Values from experiment

formula, source, thermal conductivity [W/(m K)]
"Ga (along c, 150 K)", measured, 16.7
Sn (473 K), measured, 57.1